Ni2MnGa0.88Cu0.12 | measured | Curie temperature 345 K
GdFe2 | measured | Curie temperature 790 K
Fe1.23Ge (P63/mmc, Ni2In type (B8_2), approximate) | measured | Curie temperature 370 K
Fe1.8Mn0.2NiSn (polycrystal, annealed ribbon, nominal composition) | measured | Curie temperature 1008 K